Experiment gives Mg (P63/mmc, hcp, 298 K) a bulk modulus of 35 GPa.

Experiment gives Cu (polycrystal, 293 K) a bulk modulus of 136 GPa.